Laboratory data

[measured] CsCuCl3 (hexagonal): Néel temperature = 10.7 K
[measured] LiFeO2 (tetragonal, approximate): Néel temperature = 315 K
[measured] UN0.93C0.07: Néel temperature = 12.5 K
[measured] DyFeO3 (Pnma, ordering of Dy sublattice; Fe orders far higher): Néel temperature = 3.7 K
[measured] CuCl2 (monoclinic): Néel temperature = 23.9 K
[measured] NiO (approximate): Néel temperature = 525 K
[measured] MnO (Fm-3m, rock salt): Néel temperature = 124 K
[measured] KFeF3 (perovskite): Néel temperature = 113 K
[measured] Nd (P63/mmc, α, dhcp, hexagonal sites): Néel temperature = 19.9 K
[measured] Mn (approximate): Néel temperature = 100 K
[measured] MnO2 (P42/mnm, rutile): Néel temperature = 94 K
[measured] Mn0.813Ni0.187: Néel temperature = 442 K
[measured] TbVO3 (distorted perovskite, V sublattice): Néel temperature = 113 K
[measured] Ca2RuO4 (layered perovskite): Néel temperature = 110 K
[measured] LaSr2Mn2O7 (I4/mmm, CE-type antiferromagnetic order in coexisting charge-ordered regions): Néel temperature = 145 K
[measured] NaFeAs (111 type, spin-density-wave transition): Néel temperature = 41 K
[measured] Pr6Fe13Si (I4/mcm): Néel temperature = 380 K
[measured] YBa2Cu2.8Co0.2O6.75 (powder, second, lower transition: Cu1 chain-site ordering, approximate): Néel temperature = 40 K
[measured] Ce3PdIn11 (P4/mmm, upper of two successive antiferromagnetic transitions): Néel temperature = 1.67 K
[measured] TlFeF3: Néel temperature = 100 K
[measured] SmBe13 (Fm-3c, polycrystal, NaZn13 type, magnetic ordering temperature, antiferromagnetic-like susceptibility cusp, possibly helical order): Néel temperature = 8.8 K
[measured] LuFeO3 (Fe sublattice ordering): Néel temperature = 627 K
[measured] CuInVO5 (P21/c, powder): Néel temperature = 2.7 K
[measured] CsMn0.95Co0.05Cl3(H2O)2: Néel temperature = 4.74 K